composition	Debye temperature (experimental) [K]
Ti0.9Al0.1 (α, calorimetric)	413
Fe (Debye-function fit to heat capacity data, calorimetric)	453
Fe (α, bulk coarse-grained reference value)	467
Ge (diamond, 298 K)	403
CdSnAs2 (elastic)	223
Ni (coarse-grained)	375
Ag (Bloch-Grüneisen fit, high-temperature value (theta/3 to theta), resistivity)	200
Zr (low-temperature limit, normal state, calorimetric)	270